When GdSb (second kind ordering) is measured, the magnetic order is antiferromagnetic.